compound	standard entropy (measured) [cal/(mol K)]
FeCO3 (R-3c, siderite, 298.15 K)	23.9
Tl (298 K)	15.4
Yb (298.15 K)	14.3
CoSO4 (298 K)	28.2
TaC (S(298.15 K) - S(0 K), 298.15 K)	10.1
Fe3C (α, cementite, 298 K)	25
Ni0.4444Se0.5556 (S minus S0, zero-point entropy excluded, 298.15 K)	8.506
SiO2 (tridymite, 298 K)	11.02
BaSeO4 (298 K)	42
Mg7Si8O22(OH)2 (298 K)	133.65
NbC0.98 (298.15 K)	8.29
TaFe2 (298 K)	25.5